Experimental results

As measured, Ag2Te is found to have a density of 8.5 g/cm³. As measured, KF (cubic, 180 K) is found to have a density of 2.6 g/cm³. As measured, Pt0.826Rh0.174 (composition converted from weight percent) is found to have a density of 20 g/cm³. K2Mg(SO4)2(H2O)6 (P21/c, picromerite) was studied experimentally, and its density equals 2 g/cm³. As measured, Mn2NaSi3O8(OH) (serandite, specific gravity of mineral) is found to have a density of 3.3 g/cm³. As measured, FeAl2(SO4)4(H2O)22 (P2, halotrichite) is found to have a density of 1.9 g/cm³. Am was studied experimentally, and its density equals 14 g/cm³. As measured, Y2O3 (295 K) is found to have a density of 5 g/cm³.